Values from experiment

Researchers measured NO (monoclinic, N2O2 dimers, 98 K) and found that its monoclinic angle β is 128 °.
When Pb2(SO4)F2 (grandreefite, monoclinic) is measured, the monoclinic angle β is 107 °.
Researchers measured MgMn4(Fe0.5Al0.5)4Zn4(PO4)8(OH)4(H2O)20 (ferraioloite, 100 K) and found that its monoclinic angle β is 91 °.
When Li2Sr4B12O23 is measured, the monoclinic angle β is 102 °.
When CrEr4S7 (Y5S7 type) is measured, the monoclinic angle β is 106 °.
Researchers measured MnSeO3(H2O)2 and found that its monoclinic angle β is 103 °.
Researchers measured Nd0.32Lu0.68NiO3 (powder, monoclinic perovskite, 295 K) and found that its monoclinic angle β is 90 °.
Researchers measured CaAl2SiO6 (diopside type) and found that its monoclinic angle β is 106 °.
Researchers measured Pb3(SeO3)(SeO2OH)Cl3 (monoclinic) and found that its monoclinic angle β is 99 °.
When Ho2Ni15B6 (Ho2Ni15B6 type) is measured, the monoclinic angle β is 94 °.
When Nd2(SO4)3(H2O)8 (298 K) is measured, the monoclinic angle β is 102 °.
Researchers measured MgSO4(H2O)6 (hexahydrite, 298 K) and found that its monoclinic angle β is 98 °.